Values from experiment

| formula | bond length [Å], experimental |
|---|---|
| Zn (hcp, for Zn-Zn) | 2.659 |
| CrF2 (distorted rutile, four short bonds of distorted octahedron, for Cr-F) | 2 |
| Al2Ge2O7 (C2/c, shortest in GeO4 tetrahedron, for Ge-O) | 1.696 |
| BaTiO3 (Pm-3m, cubic perovskite, for Ti-O, 474 K) | 2.01 |
| AgO (I41/a, powder, tetragonal, Ag(III), square-planar coordination, for Ag-O) | 2.03 |
| Cs2Re3Br11 (involving halogen-deficient Re atom, for Re-Re) | 2.433 |
| CaSiO3 (perovskite, mean over octahedral Si site, for Si-O, 298 K) | 1.784 |
| Fe2SiO4 (Pnma, olivine, mean over M1 and M2 octahedra, for Fe-O, 297 K) | 2.172 |
| RbAl(SO4)2(H2O)12 (α-alum, Rb to six water molecules, for Rb-O) | 3.07 |
| Al2SiO5 (andalusite, mean, octahedral Al1 site, for Al-O) | 1.935 |
| MnCl2(H2O)2 (shorter of two Mn-Cl bonds, for Mn-Cl) | 2.515 |
| Sr2MnGaO4.78F1.22 (P4/mmm, apical Mn-O, for Mn-O) | 1.876 |